Measured properties

Researchers measured Te2OF10 (sample originally reported as Te2F10) and found that its melting point is -34 °C.

When FeCl3 is measured, the melting point is 302 °C.

Researchers measured MgSiO3 (clinoenstatite, incongruent, to forsterite and melt) and found that its melting point is 1560 °C.

When Na2SiO3 is measured, the melting point is 1090 °C.

Researchers measured H3PO3 (approximate) and found that its melting point is 73 °C.

Researchers measured K2S(H2O)5 and found that its melting point is 60 °C.

When S (β-monoclinic) is measured, the melting point is 119 °C.

When BeO is measured, the melting point is 2450 °C.

Researchers measured U and found that its melting point is 1130 °C.

When K2Ti6O13 (fibres) is measured, the melting point is 1380 °C.

Researchers measured MnAl2O4 (Fd-3m, spinel) and found that its melting point is 1850 °C.

When KNO3 is measured, the melting point is 340 °C.

When Pd (nitrogen gas thermometer scale) is measured, the melting point is 1550 °C.

When AlBr3 is measured, the melting point is 98 °C.

When Li7Cd4.5Ge4Se16 (orthorhombic) is measured, the melting point is 712 °C.

Researchers measured Na2S4 and found that its melting point is 294 °C.